- GaAs (vacuum cleaved, with Al, 300 K): Schottky barrier for electrons (experimental) 0.8 eV